[experimental] B4C (ceramic, mean up to the given temperature): linear thermal expansion coefficient = 4.8 10⁻⁶/K
[experimental] BaGdCo2O6 (double perovskite, oxygen-deficient (O6-delta), low-temperature range, 298 to 723 K): linear thermal expansion coefficient = 17.6 10⁻⁶/K